Experiments find that NaEuO2 (tetragonal α-LiFeO2 structure) has a unit cell of a = 4.676 Å, c = 10.55 Å. Experiments find that AgFeO2 (R-3m, powder, delafossite) has a unit cell of a = 3.039 Å, c = 18.59 Å. Experiment gives TiPd (orthorhombic B19 (AuCd type)) a unit cell of c = 4.86 Å. Experiment gives Dy3Co0.5SnS7 (hexagonal) a unit cell of a = 9.616 Å, c = 6.189 Å. Experiments find that MnOOH (groutite (α)) has a unit cell of a = 4.56 Å, b = 10.7 Å, c = 2.87 Å. Experiment gives UN1.75 (powder, Mn2O3 type) a unit cell of a = 10.636 Å. Experiments find that SiC (hexagonal, c = 1.5117 nm) has a unit cell of a = 3.081 Å, c = 15.117 Å. Experiments find that K2MgF4 (I4/mmm, K2NiF4 type) has a unit cell of a = 3.977 Å, c = 13.16 Å. Experiment gives UAl3 (powder, 293 K) a unit cell of a = 4.265 Å. Experiments find that CuYb3.33Pb1.5Se7 (monoclinic) has a unit cell of a = 13.425 Å, b = 4.044 Å, c = 12.484 Å. Experiment gives Mg2SiO4 (wadsleyite) a unit cell of a = 5.7 Å, b = 11.44 Å, c = 8.26 Å. Experiments find that Lu2Cl2C (P-3m1, 1T) has a unit cell of a = 3.597 Å, c = 9.092 Å. Experiment gives (NH4)2Mn2(SO4)3 (P213, langbeinite) a unit cell of a = 10.192 Å. Experiment gives Pb5SO8 (monoclinic) a unit cell of c = 11.498 Å. Experiment gives Al4Bi2O9 a unit cell of a = 7.722 Å, b = 8.112 Å, c = 5.703 Å. Experiments find that GdVO4 (I41/amd, ZrSiO4 type) has a unit cell of a = 7.18 Å, c = 6.3 Å. Experiments find that La0.20Y1.80O3 (powder, cubic yttria, as-prepared nanocrystalline powder, from (222) peak) has a unit cell of a = 10.642 Å. Experiment gives Ag7SiS5Br (cubic) a unit cell of a = 10.588 Å. Experiments find that Bi2Pd (α, monoclinic) has a unit cell of a = 12.74 Å, b = 4.25 Å, c = 5.665 Å. Experiments find that Tb(Rh0.85Ru0.15)4B4 (I41/acd, LuRu4B4 type) has a unit cell of a = 7.49 Å, c = 14.898 Å. Experiment gives BaMnFe6O11 (R-3m, Y-type hexagonal ferrite) a unit cell of a = 5.88 Å, c = 43.82 Å. Experiments find that Fe54Cr46 (σ, tetragonal) has a unit cell of a = 8.799 Å, c = 4.544 Å. Experiments find that PuSe1.99 (pseudo-tetragonal) has a unit cell of a = 4.13 Å, c = 8.34 Å. Experiment gives PbRuO3 (orthorhombic perovskite, quenched from high pressure) a unit cell of a = 5.562 Å, b = 5.61 Å, c = 7.862 Å. Experiments find that Ba10(VO4)6F2 (P63/m, apatite) has a unit cell of a = 10.42 Å, c = 7.854 Å. Experiments find that ThNb4O12 (tetragonal, perovskite-related) has a unit cell of a = 7.783 Å, c = 7.837 Å. Experiment gives Rh0.809Mo0.191 (P63/mmc, hcp, annealed at 1760 C) a unit cell of a = 2.72 Å, c = 4.346 Å. Experiments find that Pb2O3 (monoclinic) has a unit cell of a = 7.044 Å, b = 5.631 Å, c = 3.938 Å. Experiments find that CsO2 (I4/mmm, tetragonal CaC2 type) has a unit cell of a = 4.44 Å. Experiment gives Rh2MnPb (Fm-3m, L21, 298 K) a unit cell of a = 6.332 Å. Experiment gives Zn0.98V0.02O (powder, wurtzite) a unit cell of c = 5.185 Å. Experiment gives Pt3O4 (cubic) a unit cell of a = 5.585 Å.